(ZrO2)0.8891(Y2O3)0.1109 (cubic, 973 K) | experimental | elastic constant C44 48 GPa
Au (cubic, 296.5 K) | experimental | elastic constant C44 42 GPa
AuCd (bcc, ordered) | experimental | elastic constant C44 43.9 GPa
RbCl (Fm-3m, NaCl structure, adiabatic, 298 K) | experimental | elastic constant C44 4.65 GPa
MgO (Fm-3m, NaCl type) | experimental | elastic constant C44 151.4 GPa
FeS2 (Pa-3, pyrite, 298 K) | experimental | elastic constant C44 108.8 GPa
C (Fd-3m, diamond) | experimental | elastic constant C44 579 GPa
Th (80 K) | experimental | elastic constant C44 51.1 GPa
ZnSe (F-43m, zinc blende) | experimental | elastic constant C44 40.6 GPa
Fe (298 K) | experimental | elastic constant C44 116 GPa
Al | experimental | elastic constant C44 29 GPa
CdTe (F-43m, zincblende) | experimental | elastic constant C44 20.95 GPa
RbI (300 K) | experimental | elastic constant C44 2.9 GPa
CdS (hexagonal) | experimental | elastic constant C44 14.3 GPa
RbF (Fm-3m, NaCl type, 298 K) | experimental | elastic constant C44 9.3 GPa
NaBrO3 (cubic, 298 K) | experimental | elastic constant C44 15 GPa
KCl (Fm-3m, NaCl structure) | experimental | elastic constant C44 6.33 GPa
SnTe (Fm-3m, NaCl structure, 298 K) | experimental | elastic constant C44 9.69 GPa
GaSb (F-43m, zinc blende, 300 K) | experimental | elastic constant C44 43.2 GPa
Pb0.939Tl0.061 (77 K) | experimental | elastic constant C44 17.59 GPa
MgAl2O4 (Fd-3m, spinel, adiabatic, synthetic crystal, 298 K) | experimental | elastic constant C44 154.68 GPa
U (orthorhombic, adiabatic, 298 K) | experimental | elastic constant C44 124.4 GPa
Na (90 K) | experimental | elastic constant C44 5.9 GPa
CaSO4(H2O)2 (gypsum, 298 K) | experimental | elastic constant C44 8.6 GPa
Au (cubic, 298 K) | experimental | elastic constant C44 42.4 GPa
Al2O3 (R-3c, sapphire) | experimental | elastic constant C44 147.2 GPa
HfN (Fm-3m, rock salt) | experimental | elastic constant C44 150 GPa
H2O (ice, adiabatic, artificial ice, 257 K) | experimental | elastic constant C44 3.021 GPa
KBr (293 K) | experimental | elastic constant C44 5.05 GPa
RbI (Fm-3m, NaCl structure, adiabatic, 298 K) | experimental | elastic constant C44 2.78 GPa
FeCr2O4 (chromite, spinel, 298 K) | experimental | elastic constant C44 117 GPa
ZnTe (298 K) | experimental | elastic constant C44 31.3 GPa